Reported measurements

By experiment, one obtains for SiO2 (at 589 nm, quartz, prasiolite (heat-treated green quartz), in the basal plane) a refractive index of 1.544.
By experiment, one obtains for K (at 488 nm) a refractive index of 0.045.
Measurements on SiO2 (amorphous, fused silica, visible) yield a refractive index of 1.46.
By experiment, one obtains for MgPt(CN)4(H2O)7 (at 589 nm, tetragonal, in the basal plane) a refractive index of 1.5608.
By experiment, one obtains for CaZnAsO4(OH) (P212121, at 589 nm, austinite, middle principal value) a refractive index of 1.763.
Measurements on Be2SiO4 (R-3, at 589 nm, phenakite, relative to air, in the basal plane) yield a refractive index of 1.6533.
Measurements on Na2BaTi2(Si2O7)2 (at 589 nm, batisite, least principal value) yield a refractive index of 1.727.
By experiment, one obtains for PbMoO4 (at 435.84 nm, in the basal plane, 292.65 K) a refractive index of 2.6049.
Measurements on Ca2Si4Al3GaO16 (at 589 nm, least principal value) yield a refractive index of 1.591.
By experiment, one obtains for CaWO4 (at 633 nm) a refractive index of 1.92.
By experiment, one obtains for Al16(PO4)8(SO4)3(OH)18(H2O)10 (polycrystal, at 589 nm, kribergite, mean index, approximate formula) a refractive index of 1.484.
Measurements on AgCN (at 589 nm, greatest principal value) yield a refractive index of 1.94.